Measured properties

TlBr (cubic, along [110], 298 K) | experimental | longitudinal speed of sound 2.12 km/s